How wide is the band gap in AgAlGeSe4? It's 2.02 eV. The band gap of SrPt4Ge12 is 0 eV, as it is metallic.